Values from experiment

## SnO2 (film, 6.5e+12 carriers per cm³, pulsed laser deposited at 15 Pa oxygen)
Measured results
electron mobility: 120 cm²/(V s)

## Ce0.1Co4Sb12 (2.8e+20 carriers per cm³, filled skutterudite, n-type, Ce-filled, Hall, 298 K)
Measured results
electron mobility: 25 cm²/(V s)

## SnO2 (film, 4.4e+20 carriers per cm³, F-doped, spray-deposited, Hall)
Measured results
electron mobility: 30 cm²/(V s)

## BaSnO3 (Pm-3m, cubic perovskite, n-type doped, maximum reported, 298 K)
Measured results
electron mobility: 320 cm²/(V s)

## Cu (bulk metal, Hall, 298 K)
Measured results
electron mobility: 35 cm²/(V s)

## ZnO (film, 5.4e+16 carriers per cm³, nominally undoped, two-step PLD on c-sapphire, in the basal plane, Hall, 300 K)
Measured results
electron mobility: 141 cm²/(V s)

## CdCr2Se4 (Fd-3m, spinel, 300 K)
Measured results
electron mobility: 7 cm²/(V s)

## SnO2 (film, F-doped, on glass, annealed 300 C in air, Hall)
Measured results
electron mobility: 40 cm²/(V s)

## Ga2O3 (film, β, MOVPE homoepitaxial film on (010) substrate, 298 K)
Measured results
electron mobility: 184 cm²/(V s)

## HgS (β)
Measured results
electron mobility: 250 cm²/(V s)

## ZnO (300 K)
Measured results
electron mobility: 226 cm²/(V s)

## CdSe (undoped, 300 K)
Measured results
electron mobility: 800 cm²/(V s)

## Cu2GeS3 (tetragonal, low-temperature, 298 K)
Measured results
electron mobility: 360 cm²/(V s)

## Al0.75Ga0.25N (film, 7.3e+18 carriers per cm³, n-type, Si-doped)
Measured results
electron mobility: 24 cm²/(V s)

## C (Fd-3m, film, diamond, n-type, P-doped at 7e16 cm-3, highest reported, Hall)
Measured results
electron mobility: 660 cm²/(V s)

## CdS (zincblende and wurtzite not distinguished, 300 K)
Measured results
electron mobility: 350 cm²/(V s)